Laboratory data

Q: What piezoelectric coefficient d15 has been measured for LiNbO3 (rhombohedral)?
A: 70 pC/N.

Task: give the experimental result for LiNbO3 (trigonal (3m)).
Answer: piezoelectric coefficient d15 74 pC/N

Q: What piezoelectric coefficient d15 has been measured for Pb(Ti0.48Zr0.52)O3 (ceramic, perovskite, tetragonal, poled)?
A: 494 pC/N.

Task: give the experimental result for LiNbO3 (R3c, congruent composition).
Answer: piezoelectric coefficient d15 65.36 pC/N

Q: What piezoelectric coefficient d15 has been measured for LiNbO3 (magnitude only, 298 K)?
A: 69.2 pC/N.

Q: What piezoelectric coefficient d15 has been measured for Pb0.75Ca0.25TiO3 (ceramic, poled, 298 K)?
A: 28.9 pC/N.

Task: give the experimental result for AlN (film).
Answer: piezoelectric coefficient d15 4 pC/N

Q: What piezoelectric coefficient d15 has been measured for Pb0.988(Ti0.48Zr0.52)0.976Nb0.024O3 (ceramic)?
A: 584 pC/N.

Q: What piezoelectric coefficient d15 has been measured for LiGaO2 (orthorhombic, point group mm2)?
A: -6.9 pC/N.

Task: give the experimental result for BaTiO3 (tetragonal, 298 K).
Answer: piezoelectric coefficient d15 587 pC/N

Task: give the experimental result for PbTiO3 (ceramic, 298 K).
Answer: piezoelectric coefficient d15 45 pC/N

Task: give the experimental result for LiNbO3 (trigonal, 298 K).
Answer: piezoelectric coefficient d15 69 pC/N